{"formula": "Ti2FeRu4RhB2 (P4/mbm, approximate)", "source": "lab-measured", "Curie temperature [K]": 220}
{"formula": "Fe0.45Pd0.55 (Fm-3m, A1, disordered)", "source": "lab-measured", "Curie temperature [K]": 740}
{"formula": "Fe0.5Ni0.5", "source": "lab-measured", "Curie temperature [K]": 770}
{"formula": "NdRu4As12", "source": "lab-measured", "Curie temperature [K]": 2.3}
{"formula": "MgFe2O4 (Fd-3m, polycrystal, spinel, slowly cooled)", "source": "lab-measured", "Curie temperature [K]": 715}
{"formula": "Mn3GaC (antiperovskite, paramagnetic to ferromagnetic on cooling; antiferromagnetic below about 150 K)", "source": "lab-measured", "Curie temperature [K]": 250}
{"formula": "Eu2SiO4", "source": "lab-measured", "Curie temperature [K]": 7}
{"formula": "Dy (hexagonal, helical to ferromagnetic transition)", "source": "lab-measured", "Curie temperature [K]": 85}
{"formula": "Ho (ferromagnetic to antiferromagnetic transition)", "source": "lab-measured", "Curie temperature [K]": 20}
{"formula": "Ni0.95W0.05", "source": "lab-measured", "Curie temperature [K]": 335}
{"formula": "UGe2 (orthorhombic)", "source": "lab-measured", "Curie temperature [K]": 53}
{"formula": "CeNiInH1.8", "source": "lab-measured", "Curie temperature [K]": 6.8}
{"formula": "EuCu2P2 (I4/mmm, polycrystal, ThCr2Si2 type, about 13% Cu deficient)", "source": "lab-measured", "Curie temperature [K]": 51}
{"formula": "GdAg0.8In0.2", "source": "lab-measured", "Curie temperature [K]": 24}
{"formula": "Eu0.922Gd0.078O", "source": "lab-measured", "Curie temperature [K]": 136}
{"formula": "Gd5Si2Ge2 (first-order magnetostructural transition)", "source": "lab-measured", "Curie temperature [K]": 270}